Experimental results

Se3.7S4.3 (γ-sulphur type) was studied experimentally, and its unit cell equals a = 8.4 Å, b = 13.26 Å, c = 9.37 Å.